Reported measurements

formula & method & activation energy of diffusion [kJ/mol] \\
\hline
Fe (bcc, for N) & experiment & 77 \\
V0.985Zr0.015 (polycrystal, for V, 1578 to 1888 K) & experiment & 376.7 \\